LuCo3B2
Bandgap: 0 eV

CoSc
Bandgap: 0 eV